Experimental results

| compound | ordered moment [μB], measured |
|---|---|
| YbMnBi2 (P4/nmm, for Mn, along c, 4 K) | 4.3 |
| Nd2Fe17N2.4 (9d site, for Fe, 295 K) | 1.5 |
| YBa2Cu2.2Co0.8O6.91 (powder, saturation, average over mixed Cu/Co sites, for Cu) | 0.68 |
| ErVO3 (Pnma, for V, 4.2 K) | 1.2 |
| YbVO3 (distorted perovskite, for V, 4.2 K) | 1.2 |
| UN (Fm-3m, NaCl type, for U, 0 K) | 0.75 |
| MnF3 (distorted ReO3 type, for Mn) | 4 |
| Fe2F5(H2O)2 (powder, Fe2+, for Fe, 4.2 K) | 3.8 |
| (NH4)2FeCl5(H2O) (P21/c, incommensurate cycloidal structure, zero field, for Fe, 2 K) | 3.8 |
| Mn2N (Pbcn, orthorhombic, for Mn, 120 K) | 1.6 |
| CoCl2 (for Co) | 3.1 |
| TbMn2Si2 (for Tb) | 9 |